Laboratory data

MgB2 (P6/mmm, polycrystal, nominal Mg excess, Mg:B 1.50:2) by measurement -> superconducting temperature 38 K
Mo2GaC by measurement -> superconducting temperature 4.1 K
Sr(Pd0.8Rh0.2)2Ge2 (I4/mmm, polycrystal, ThCr2Si2 type, onset) by measurement -> superconducting temperature 2.5 K
Zr0.23Nb0.77C (Fm-3m, NaCl type) by measurement -> superconducting temperature 9.3 K